Experiment gives CaAl3(PO4)2(OH)5(H2O) (crandallite, synthetic) a unit cell of a = 6.989 Å, c = 16.159 Å.

Experiment gives RbCr(SO4)2(H2O)12 (Pa-3, alum) a unit cell of a = 12.3 Å.

Experiments find that WO3 (γ, commercial sample) has a unit cell of a = 7.33 Å, b = 7.56 Å, c = 7.73 Å.

Experiment gives MnSi (P213, polycrystal, B20) a unit cell of a = 4.559 Å.

Experiments find that EuPd2P2 (I4/mmm, powder, ThCr2Si2 type) has a unit cell of a = 4.181 Å, c = 9.742 Å.

Experiments find that Pb2Sr2YCu3O8 (powder) has a unit cell of a = 5.394 Å, b = 5.434 Å, c = 15.725 Å.

Experiments find that CaMg5(CO3)(PO4)3(OH) (heneuite) has a unit cell of a = 6.311 Å, b = 10.843 Å, c = 8.676 Å.

Experiments find that KGd(SO4)2 (powder, triclinic) has a unit cell of a = 6.86 Å, b = 5.355 Å, c = 8.909 Å.

Experiments find that Fe2(SO4)3(H2O)9 (R-3, paracoquimbite) has a unit cell of a = 10.926 Å, c = 51.3 Å.

Experiments find that Cr2FeO4 (cubic) has a unit cell of a = 8.377 Å.

Experiment gives Cs4Ge4S10 (monoclinic) a unit cell of a = 15.714 Å, b = 15.858 Å, c = 9.491 Å.

Experiments find that PuCo2 (Fd-3m, Cu2Mg type) has a unit cell of a = 7.081 Å.

Experiment gives VFe (P42/mnm, sigma) a unit cell of a = 8.95 Å, c = 4.62 Å.

Experiment gives Bi28Cr2O45 (ceramic, tetragonal, contains dissolved Zn and Sb, in ZnO varistor ceramic) a unit cell of a = 7.76 Å, c = 5.75 Å.

Experiments find that BaCoFe6O11 (R-3m, Y-type hexagonal ferrite) has a unit cell of a = 5.88 Å, c = 43.56 Å.

Experiments find that AgAlSe2 (I-42d, chalcopyrite, 298 K) has a unit cell of a = 5.96 Å, c = 10.76 Å.

Experiment gives Ba0.4Sr0.6TiO3 (film, near-epitaxial PLD film on SrTiO3) a unit cell of c = 4.086 Å.

Experiments find that Sr2PdO3 (powder, orthorhombic, K2NiF4-related) has a unit cell of a = 3.97 Å, b = 3.544 Å, c = 12.84 Å.

Experiment gives NbSn2 (orthorhombic) a unit cell of b = 9.86 Å.

Experiments find that NaZr2(PO4)3 (R-3c, powder, NZP type (β), rhombohedral) has a unit cell of a = 8.816 Å, c = 22.81 Å.

Experiment gives Ca2P2O7(H2O)2 (monoclinic) a unit cell of a = 12.608 Å, b = 9.243 Å, c = 6.749 Å.

Experiments find that RbMnF3 (approximate value, 295 K) has a unit cell of a = 4.23 Å.

Experiment gives B13C2 (R-3m, rhombohedral, 300 K) a unit cell of a = 5.633 Å, c = 12.164 Å.

Experiment gives CuScO2 (R-3m, delafossite) a unit cell of a = 3.22 Å, c = 17.099 Å.

Experiment gives Ag8SiSe6 (high-temperature cubic, 423 K) a unit cell of a = 10.97 Å.

Experiments find that FeS (P4/nmm, mackinawite) has a unit cell of a = 3.68 Å.

Experiment gives MnAs (P63/mmc, NiAs type) a unit cell of a = 3.723 Å.

Experiments find that Na2SO4 (thenardite) has a unit cell of a = 5.86 Å, b = 12.304 Å, c = 9.817 Å.

Experiments find that LiCoO2 (powder) has a unit cell of a = 2.817 Å, c = 14.059 Å.

Experiment gives LaFe0.5V0.5O3 (GdFeO3 type, Pbnm setting) a unit cell of b = 5.558 Å.

Experiments find that Np (α, oP8, 298 K) has a unit cell of a = 6.663 Å, b = 4.723 Å, c = 4.887 Å.

Experiment gives Mn3Sb2 (NiAs type) a unit cell of a = 4.138 Å, c = 5.752 Å.